Pd (infinite H dilution, for H, 273 to 373 K) | measured | diffusion prefactor D0 0.0053 cm²/s
Pb (for Pb, 453 to 598 K) | measured | diffusion prefactor D0 1.3 cm²/s
Sn (β, for Sn, along c, 433 to 501 K) | measured | diffusion prefactor D0 7.7 cm²/s
GaAs (for S, 1273 to 1473 K) | measured | diffusion prefactor D0 4000 cm²/s
Ti (P63/mmc, α, for N, 1173 to 1773 K) | measured | diffusion prefactor D0 0.012 cm²/s
In (tetragonal, for In, along c, 312 to 417 K) | measured | diffusion prefactor D0 2.7 cm²/s
Co (polycrystal, for Fe, 1203 to 1513 K) | measured | diffusion prefactor D0 0.2 cm²/s
Nb0.10Zr0.90 (polycrystal, for Nb, 1473 to 1773 K) | measured | diffusion prefactor D0 0.44 cm²/s
Fe (α, volume diffusion, for Co, 973 to 1123 K) | measured | diffusion prefactor D0 0.4 cm²/s
Fe (Im-3m, α (bcc), for N) | measured | diffusion prefactor D0 0.005 cm²/s
Cd (P63/mmc, for Cd, in the basal plane, 420 to 587 K) | measured | diffusion prefactor D0 0.18 cm²/s
PbSe (1e+18 carriers per cm³, for Cu) | measured | diffusion prefactor D0 2e-05 cm²/s
Fe0.9Pd0.1 (polycrystal, for Pd, 1373 to 1523 K) | measured | diffusion prefactor D0 0.7 cm²/s
Cu (for Al) | measured | diffusion prefactor D0 0.3 cm²/s
Ag (Fm-3m, fcc, slightly curved Arrhenius plot, for Ag) | measured | diffusion prefactor D0 0.44 cm²/s
TiN (δ, N composition range varies with temperature, for N) | measured | diffusion prefactor D0 20 cm²/s
Nb0.2Ti0.8 (chemical interdiffusion, smoothed against composition, for Nb, 1273 to 1863 K) | measured | diffusion prefactor D0 0.0038 cm²/s
GaSb (labelled II of two, for Fe, 773 to 923 K) | measured | diffusion prefactor D0 500 cm²/s
Be (hexagonal, for Be, in the basal plane, 836 to 1342 K) | measured | diffusion prefactor D0 0.52 cm²/s
Au (for Co, 975 to 1221 K) | measured | diffusion prefactor D0 0.068 cm²/s
Ag0.876In0.124 (for In) | measured | diffusion prefactor D0 0.57 cm²/s
Si (for As, along [111], 1368 to 1654 K) | measured | diffusion prefactor D0 0.32 cm²/s
Cu (fcc, for Co) | measured | diffusion prefactor D0 1.9 cm²/s
MgO (Fm-3m, rocksalt, for O) | measured | diffusion prefactor D0 3.9e-06 cm²/s